Zr3N4 (I-43d) is a semiconductor. Its gap is 1.6 eV.

Tc2Zr has no gap: it is a metal.